Experimental results

formula & method & thermal conductivity [W/(cm K)] \\
\hline
Si (298 K) & experiment & 1.41 \\
Mg2SiO4 (ceramic, forsterite, 4.4% porosity, fired with clay and BaCO3 additions, 437.2 K) & experiment & 0.0636 \\
Ta (76 K) & experiment & 0.599 \\
Zr (hexagonal, 298 K) & experiment & 0.209 \\
Ta (Im-3m, bcc, 300 K) & experiment & 0.58 \\
Nb (1800 K) & experiment & 0.719 \\
B4C (ceramic, hot-pressed, density 2.5 g/cm3, 999.2 K) & experiment & 0.15 \\
YBa2Cu3O7 (along c, 90 K) & experiment & 0.015 \\
Y3Al5O12 (Ia-3d, garnet, Nd-doped) & experiment & 0.13 \\
Zr (at least 99.9% pure, 6 K) & experiment & 0.652 \\
Nb (bcc) & experiment & 0.548 \\
CaO (300 K) & experiment & 0.3 \\